Reported measurements

Ba (standard enthalpy of atomisation from standard state, not 0 K) | measured | cohesive energy 177.8 kJ/mol
Rb (standard enthalpy of atomisation at 298 K, 298 K) | measured | cohesive energy 82 kJ/mol
Ce (atomization enthalpy at 298 K, 298 K) | measured | cohesive energy 422.6 kJ/mol
Sr (standard enthalpy of atomisation from the element's standard state, not 0 K energy) | measured | cohesive energy 160.5 kJ/mol
Fe (enthalpy of atomization) | measured | cohesive energy 415 kJ/mol
Ti (heat of atomization at 298 K, 298 K) | measured | cohesive energy 473 kJ/mol
Sr (standard enthalpy of atomisation from standard state, not 0 K) | measured | cohesive energy 163.6 kJ/mol
Tl (P63/mmc, hcp, sublimation enthalpy at 298 K, 298 K) | measured | cohesive energy 182.2 kJ/mol
Li (Im-3m, bcc (W type), sublimation enthalpy) | measured | cohesive energy 160.7 kJ/mol
Fe (Im-3m, bcc, standard enthalpy of atomization, 298 K) | measured | cohesive energy 418 kJ/mol
Cs (atomisation enthalpy at 298 K, from standard state, 298 K) | measured | cohesive energy 78.2 kJ/mol
In (atomization enthalpy at 298 K, 298 K) | measured | cohesive energy 238.1 kJ/mol
Sr (enthalpy of atomisation at 298.15 K, 298.15 K) | measured | cohesive energy 164.4 kJ/mol
Mg (sublimation enthalpy) | measured | cohesive energy 144 kJ/mol
Co (standard atomisation enthalpy at 298 K, 298.15 K) | measured | cohesive energy 439.3 kJ/mol
CoO (standard enthalpy of atomisation at 298 K, 298 K) | measured | cohesive energy 911.8 kJ/mol
Bi (enthalpy of atomisation at 298 K, 298.15 K) | measured | cohesive energy 207.1 kJ/mol
Co (enthalpy of atomisation, 298 K) | measured | cohesive energy 425 kJ/mol
Cu (standard enthalpy of atomization, 298 K) | measured | cohesive energy 337 kJ/mol
Mo (enthalpy of atomisation at 298 K, 298 K) | measured | cohesive energy 656.5 kJ/mol
Re (standard enthalpy of atomization at 25 C, most stable form, 298 K) | measured | cohesive energy 777 kJ/mol
Ca (atomisation enthalpy at 298 K, from standard state, 298 K) | measured | cohesive energy 177.8 kJ/mol
Mn | measured | cohesive energy 283.3 kJ/mol
CuO | measured | cohesive energy 741 kJ/mol